Measured properties

Measurements on MgAl2O4 (cubic) yield a melting point of 2130 °C.
Measurements on ReSi1.75 yield a melting point of 1980 °C.
By experiment, one obtains for YbGeSe3 (incongruent) a melting point of 640 °C.
Measurements on Cu (commercial purity) yield a melting point of 1084 °C.
By experiment, one obtains for KCu(CN)2 a melting point of 327 °C.
By experiment, one obtains for K2WO4 a melting point of 894 °C.
Measurements on MgNi2 (P63/mmc, C36) yield a melting point of 1143 °C.
Measurements on Ni21P6Sn2 (liquidus of sample at compound composition) yield a melting point of 991 °C.
Measurements on MoBe12 (approximate) yield a melting point of 1700 °C.
Measurements on K3SmCl6 yield a melting point of 732 °C.
By experiment, one obtains for CuInSnS4 (congruent) a melting point of 923 °C.
Measurements on UB2 (hexagonal) yield a melting point of 2385 °C.
By experiment, one obtains for Cu3AsSe4 (sphalerite type) a melting point of 460 °C.
By experiment, one obtains for TlHgBr3 a melting point of 188 °C.
Measurements on Ag8GeS6 (high argyrodite) yield a melting point of 955 °C.
Measurements on Na3PO3S(H2O)12 (hexagonal) yield a melting point of 60 °C.